Values from experiment

Task: give the experimental result for Tl2NaMoF6 (Fm-3m, powder, elpasolite).
Answer: unit cell a = 8.65 Å

Q: What unit cell has been measured for FeO(OH) (α (goethite))?
A: a = 9.96 Å, b = 3.02 Å, c = 4.61 Å.

Task: give the experimental result for B (α-tetragonal (tetragonal I)).
Answer: unit cell a = 8.75 Å, c = 5.06 Å

Task: give the experimental result for Mo5SiB2 (I4/mcm, Cr5B3 type (D8l)).
Answer: unit cell a = 6.01 Å, c = 11.03 Å

Q: What unit cell has been measured for RuI3 (hexagonal)?
A: a = 6.98 Å, c = 6.23 Å.

Task: give the experimental result for Mg2Al4O6SiO4 (sapphirine).
Answer: unit cell a = 9.96 Å, c = 9.85 Å

Task: give the experimental result for Ba7Nb3.92Mo1.08O20.04 (P-3m1, powder, 7H polytype, hydrated, 298 K).
Answer: unit cell a = 5.86 Å, c = 16.54 Å

Task: give the experimental result for La0.75Ba1.5Cu3O7 (La-123 structure).
Answer: unit cell a = 3.92 Å, c = 11.74 Å